Experimental results

## Cu (273 K)
Lab-measured results
linear thermal expansion coefficient: 16.1 10⁻⁶/K

## AlSb (F-43m, zincblende, 90 K)
Lab-measured results
linear thermal expansion coefficient: 0 10⁻⁶/K

## MgO (nominal value of certified reference material, 293 K)
Lab-measured results
linear thermal expansion coefficient: 10 10⁻⁶/K

## Tm (in the basal plane, 1050 K)
Lab-measured results
linear thermal expansion coefficient: 14 10⁻⁶/K